Laboratory data

- Fe2O3 (hematite): unit cell (measured) a = 5.038 Å, c = 13.772 Å
- Mg2TiO4 (spinel): unit cell (measured) a = 8.457 Å
- FeAl7(PO4)4(PO3OH)2(OH)8(H2O)16 (matulaite): unit cell (measured) a = 10.604 Å, b = 16.608 Å, c = 20.647 Å
- Pb2P2O7 (powder, high-temperature monoclinic, P21/n setting, 1023 K): unit cell (measured) a = 12.852 Å, b = 7.076 Å, c = 7.096 Å
- NiSi (orthorhombic): unit cell (measured) c = 5.659 Å
- RbSc(SO4)2 (P321, hexagonal): unit cell (measured) a = 5.041 Å
- BaMg(CO3)2 (R32, norsethite, natural sample with minor Ca, Sr, Fe): unit cell (measured) a = 5.018 Å, c = 16.76 Å
- Fe2Ti (P63/mmc, MgZn2 type (C14), 37 at.% Ti): unit cell (measured) a = 4.81 Å, c = 7.85 Å
- Hg4Pt (Im-3m): unit cell (measured) a = 6.18 Å
- K8V8Mo4O36(H2O)12: unit cell (measured) a = 23.255 Å, b = 11.708 Å, c = 18.453 Å
- Sb (hexagonal axes): unit cell (measured) a = 4.307 Å, c = 11.273 Å
- KCoF3 (perovskite, cubic or pseudocubic cell, 298 K): unit cell (measured) a = 4.069 Å
- CrSe (P63/mmc, B8_1): unit cell (measured) a = 3.699 Å, c = 6.072 Å
- KAlSi2O6 (leucite, tetragonal, 298 K): unit cell (measured) a = 13.074 Å, c = 13.738 Å
- ErKP4O12(H2O)6: unit cell (measured) a = 8.643 Å, b = 12.015 Å, c = 14.909 Å
- Ga2(SeO4)3 (R-3, powder, rhombohedral): unit cell (measured) a = 8.361 Å
- Ba2BiInSe5 (293 K): unit cell (measured) a = 4.328 Å, b = 19.117 Å, c = 13.181 Å
- Zn4(OH)2Si2O7(H2O) (hemimorphite, 298 K): unit cell (measured) a = 8.37 Å, b = 10.719 Å, c = 5.12 Å
- Be17Zr2 (R-3m, Nb2Be17 type): unit cell (measured) a = 7.538 Å, c = 11.015 Å
- ZnMn2O4 (I41/amd, hetaerolite): unit cell (measured) a = 5.72 Å, c = 9.24 Å
- U4O9 (cubic): unit cell (measured) a = 21.76 Å
- Pb2GeS4 (α, monoclinic): unit cell (measured) a = 7.974 Å
- Zr3Fe3C (Fd-3m, eta (filled Ti2Ni type)): unit cell (measured) a = 11.9 Å
- Rb2ReI6 (Fm-3m, K2PtCl6 type): unit cell (measured) a = 11.32 Å